formula	electron affinity (measured) [eV]
Si	4.12
BeO	1.5
C ((100) face, diamond, clean surface, annealed at 1150 C)	0.7
ZnO	4.35
Si	4.02
KBr (from Ag vacuum threshold minus Ag contact barrier)	0.5
Cs2O (layer in Ag-O-Cs photocathode)	0.6
ZnSe (approximate value)	4.09
Y2O3	1.84
GaP (F-43m, zinc blende)	4
GaN (n-type, printed as work function (electron affinity))	4.1
ZrO2	2.4